Reported measurements

compound & method & monoclinic angle β [°] \\
\hline
S5N5AuCl4 & experiment & 100 \\
Gd10Cl18C4 & experiment & 120 \\
Ir2SnSe5 (powder, monoclinic) & experiment & 102 \\
ThC2 (α, monoclinic) & experiment & 103 \\